Experiments find that CoO (polycrystal, cubic, isotropic average from single-crystal data, 293 K) has a Young's modulus of 186 GPa.
Experiment gives Al (fcc) a Young's modulus of 70.3 GPa.